formula, source, breakdown field [MV/cm]
"KBr (d.c., 298 K)", experimental, 0.69